Reported measurements

Researchers measured CdTe (F-43m, sphalerite) and found that its Debye temperature is 160 K.
Researchers measured GaSb and found that its Debye temperature is 267 K.
When Yb (α, value at 0 K, calorimetric) is measured, the Debye temperature is 118 K.
When ZrCo2Zn20 (Fd-3m, calorimetric) is measured, the Debye temperature is 324 K.
When Ru (from low-temperature heat capacity, calorimetric) is measured, the Debye temperature is 600 K.
Researchers measured Ni (resistivity) and found that its Debye temperature is 472 K.
Researchers measured EuF2 (Fm-3m, fluorite, from room-temperature elastic constants, Hill average, elastic, 300 K) and found that its Debye temperature is 287 K.
Researchers measured NbC0.97 (Fm-3m, B1, disordered, calorimetric) and found that its Debye temperature is 465 K.
When KMgF3 (Pm-3m, perovskite, from Hill average velocities, elastic, 293 K) is measured, the Debye temperature is 556 K.
Researchers measured Ag and found that its Debye temperature is 220 K.
Researchers measured GaN (P63mc, wurtzite) and found that its Debye temperature is 820 K.
When Cr (Im-3m, bcc) is measured, the Debye temperature is 495 K.
Researchers measured NbNi2Ga (Heusler) and found that its Debye temperature is 240 K.
Researchers measured HgCr2Se4 (Fd-3m, spinel, high temperature range) and found that its Debye temperature is 540 K.
Researchers measured Sb (rhombohedral, calorimetric) and found that its Debye temperature is 210 K.
Researchers measured CuGaSe2 (I-42d, chalcopyrite, 0 K value, calorimetric) and found that its Debye temperature is 262 K.
When C (diamond, mostly from low-temperature calorimetry) is measured, the Debye temperature is 2230 K.
Researchers measured Fe (from low-temperature T^3 heat capacity, calorimetric) and found that its Debye temperature is 428 K.
When P (Cmce, black) is measured, the Debye temperature is 400 K.
When Tl (best fit of Debye curve to heat capacity over the range, calorimetric, 23 to 301 K) is measured, the Debye temperature is 96 K.
When Na is measured, the Debye temperature is 156 K.
Researchers measured Zn (calorimetric, 33 to 673 K) and found that its Debye temperature is 235 K.
When Ru (hexagonal) is measured, the Debye temperature is 426 K.
When Sn (fit to specific heat near half the Debye temperature, calorimetric) is measured, the Debye temperature is 160 K.